Cd3In2Te6 was studied experimentally, and its band gap equals 1.2 eV.

CrSi2 (indirect, optical) was studied experimentally, and its band gap equals 0.4 eV.